Laboratory data

composition	standard entropy (measured) [cal/(mol K)]
NbC0.825 (S298 - S0, without zero-point entropy, 298 K)	7.87
As2Te3 (crystalline, 298.15 K)	54.1
CoCl2 (R-3m, CdCl2 type, 298 K)	26.1
BaCl2 (298 K)	29.55
NaNO3 (II, 298 K)	27.8
MgS (298 K)	12.03
UN (mean of two studies, 298 K)	14.9
HgCl2 (298 K)	34.5